{"formula": "NbC (298 K)", "source": "measured", "linear thermal expansion coefficient [10⁻⁶/K]": 6.6}